Reported measurements

By experiment, one obtains for Nd2Fe14BH2.8 (P42/mnm, 300 K) a magnetic anisotropy constant of 0.79 MJ/m³.